Reported measurements

TbB2 (hexagonal, theoretical density from lattice) | lab-measured | density 8.34 g/cm³
Ag2HgI4 (β (cubic)) | lab-measured | density 5.9 g/cm³
Si3N4 (discontinuous fibre) | lab-measured | density 3.2 g/cm³
Be (metal wire or fibre) | lab-measured | density 1.85 g/cm³
Cu2CdGeS4 (orthorhombic) | lab-measured | density 4.6067 g/cm³
La (hexagonal close packed, 293 K) | lab-measured | density 6.194 g/cm³
Ba2Cu2Fe12O22 (Y-type hexagonal ferrite) | lab-measured | density 5.45 g/cm³
Na6Mg(SO4)4 (P21/c, vanthoffite, 298 K) | lab-measured | density 2.673 g/cm³
NH4HS (298 K) | lab-measured | density 1.2 g/cm³
SiO2 (amorphous, vitreous silica, fibre) | lab-measured | density 2.19 g/cm³
SrCO3 (strontianite) | lab-measured | density 3.73 g/cm³
Ga4SnSe7 (orthorhombic) | lab-measured | density 5.08 g/cm³
Sn (I41/amd, white (tetragonal), 298 K) | lab-measured | density 7.265 g/cm³
Xe (Fm-3m, fcc, 4 K) | lab-measured | density 3.784 g/cm³
Ru (hexagonal) | lab-measured | density 12.06 g/cm³
SiO2 (high cristobalite, 521 K) | lab-measured | density 2.19 g/cm³